| compound | static permittivity, measured |
|---|---|
| ((K0.5Na0.5)0.98Ag0.02(Nb0.96Sb0.04)O3)0.97((Bi0.5Na0.5)ZrO3)0.03 (ceramic, 001-textured, F001 98%) | 1475 |